{"formula": "BaNiO3 (P63mc)", "source": "experimental", "unit cell": "c = 4.83 Å"}
{"formula": "Cu0.5Pb1.75SiSe4 (cubic)", "source": "experimental", "unit cell": "a = 14.345 Å"}
{"formula": "NiSbS (P213, ullmannite)", "source": "experimental", "unit cell": "a = 5.881 Å"}
{"formula": "CdSe (hexagonal)", "source": "experimental", "unit cell": "a = 4.297 Å, c = 7.006 Å"}
{"formula": "YbSi (CrB type)", "source": "experimental", "unit cell": "a = 4.178 Å, b = 10.31 Å, c = 3.768 Å"}
{"formula": "Mg5(SiO4)2F2 (chondrodite, synthetic F end member, monoclinic with alpha = 109.2 deg (a unique))", "source": "experimental", "unit cell": "a = 4.75 Å, b = 10.27 Å, c = 7.8 Å"}
{"formula": "YbF3 (powder, YF3 type)", "source": "experimental", "unit cell": "a = 6.216 Å, b = 6.785 Å, c = 4.431 Å"}
{"formula": "La0.5Ca0.45MnO3 (ceramic, orthorhombic perovskite, 298 K)", "source": "experimental", "unit cell": "a = 5.43 Å, b = 7.696 Å, c = 5.422 Å"}
{"formula": "Y3Co0.5SnS7 (hexagonal)", "source": "experimental", "unit cell": "a = 9.607 Å, c = 6.19 Å"}
{"formula": "La2CuO4 (orthorhombic)", "source": "experimental", "unit cell": "a = 5.339 Å, b = 13.1 Å, c = 5.422 Å"}
{"formula": "S6N4(SO3F)2", "source": "experimental", "unit cell": "a = 6.099 Å, b = 11.714 Å, c = 9.765 Å"}
{"formula": "ZnMoTeO6 (orthorhombic)", "source": "experimental", "unit cell": "b = 5.043 Å"}
{"formula": "LaCrO3 (perovskite)", "source": "experimental", "unit cell": "a = 3.874 Å"}
{"formula": "Na2Ga2GeS6 (orthorhombic)", "source": "experimental", "unit cell": "a = 12.405 Å"}
{"formula": "PaO2 (face-centred cubic)", "source": "experimental", "unit cell": "a = 5.505 Å"}
{"formula": "AgNbO3 (perovskite)", "source": "experimental", "unit cell": "a = 7.888 Å, b = 15.66 Å, c = 7.888 Å"}
{"formula": "Li2MoTeO6", "source": "experimental", "unit cell": "a = 5.383 Å, b = 13.003 Å, c = 6.981 Å"}
{"formula": "RaS (Fm-3m)", "source": "experimental", "unit cell": "a = 6.575 Å"}
{"formula": "BeSO4(H2O)4 (I-4c2, tetragonal)", "source": "experimental", "unit cell": "a = 7.99 Å, c = 10.69 Å"}
{"formula": "TbPO4 (I41/amd, xenotime)", "source": "experimental", "unit cell": "a = 6.932 Å, c = 6.061 Å"}
{"formula": "TbNiIn (P-62m, Fe2P type)", "source": "experimental", "unit cell": "a = 7.472 Å, c = 3.776 Å"}
{"formula": "La0.2Sr0.8CoO3 (Pm-3m, ceramic, cubic perovskite, oxygen content nominal, 3-delta)", "source": "experimental", "unit cell": "a = 3.833 Å"}
{"formula": "Pb2V3Se5O18 (orthorhombic)", "source": "experimental", "unit cell": "a = 17.013 Å, b = 10.71 Å, c = 9.059 Å"}
{"formula": "RbNiF3 (Pm-3m, 3C perovskite)", "source": "experimental", "unit cell": "a = 4.07 Å"}
{"formula": "Al2O3 (corundum)", "source": "experimental", "unit cell": "c = 12.991 Å"}
{"formula": "Pt2(NH3)4Br6", "source": "experimental", "unit cell": "a = 16.39 Å, b = 15.45 Å, c = 11.08 Å"}
{"formula": "Ni0.2Mg0.8Fe2O4 (Fd-3m, ceramic, spinel, slowly cooled (annealed))", "source": "experimental", "unit cell": "a = 8.35 Å"}
{"formula": "WC0.41 (P-3m1, β''-W2C (α-W2C), C6 anti-CdI2 type)", "source": "experimental", "unit cell": "a = 2.985 Å, c = 4.717 Å"}
{"formula": "EuEr2S4 (I-43d, powder, Th3P4 type)", "source": "experimental", "unit cell": "a = 8.42 Å"}
{"formula": "La0.75Sr0.25CrO3 (R-3c, powder, hexagonal axes)", "source": "experimental", "unit cell": "a = 5.5 Å, c = 13.31 Å"}
{"formula": "Ni21.6Ge1.4B6 (Fm-3m, Cr23C6 type (tau), metastable)", "source": "experimental", "unit cell": "a = 10.489 Å"}
{"formula": "Zn0.5Nb6Se8 (hexagonal)", "source": "experimental", "unit cell": "a = 9.995 Å, c = 3.465 Å"}